Experimental results

By experiment, one obtains for Cl2 (solid) a heat of fusion of 6.7 kJ/mol.